Reported measurements

Researchers measured Ni2Si (PbCl2-like, Pbnm axis setting) and found that its unit cell is a = 7.03 Å, b = 4.99 Å, c = 3.72 Å.

Researchers measured BeTe (F-43m, zincblende) and found that its unit cell is a = 5.59 Å.

Researchers measured Nd5Co21B4 (P6/mmm, 298 K) and found that its unit cell is a = 5.099 Å, c = 17.652 Å.

When NaNbO3 (powder, S orthorhombic, Pbnm, 770 K) is measured, the unit cell is a = 5.556 Å, b = 5.556 Å, c = 47.149 Å.

Researchers measured Ag2CdGeS4 (orthorhombic) and found that its unit cell is b = 6.849 Å.

Researchers measured GaN (P63mc, wurtzite) and found that its unit cell is a = 3.186 Å, c = 5.178 Å.

Researchers measured ZrO2 (Fm-3m, cubic fluorite) and found that its unit cell is a = 5.12 Å.

When Tl2Ba2CuO6 (Tl2201, tetragonal) is measured, the unit cell is a = 3.87 Å, c = 23.24 Å.

Researchers measured Ce6O4(OH)4(SO4)6 (I4/m) and found that its unit cell is a = 10.661 Å, c = 10.288 Å.

Researchers measured Tl0.4LaSrCu1.6O5 (P4/mmm, powder, TlBa2CuO5 type, nominal composition) and found that its unit cell is a = 3.771 Å, c = 8.856 Å.

Researchers measured ReO3 (Pm-3m, D0_9) and found that its unit cell is a = 3.748 Å.

When Hg3Pb16Sb18S46 (marrucciite, monoclinic) is measured, the unit cell is a = 48.32 Å.

When AlTh(UO2)((UO2)3(PO4)2O(OH))2(OH)3(H2O)15 (althupite) is measured, the unit cell is a = 10.953 Å, b = 18.567 Å, c = 13.504 Å.

Researchers measured RbN3 (II, cubic, 588 K) and found that its unit cell is a = 4.35 Å.

Researchers measured W2N (fcc) and found that its unit cell is a = 4.126 Å.

Researchers measured UAsSe (P4/nmm, ZrSiS type) and found that its unit cell is a = 3.962 Å, c = 8.422 Å.